Experimental results

As measured, K2Ca8Si16O41(H2O)16 (at 589 nm, apophyllite) is found to have a refractive index of 1.536.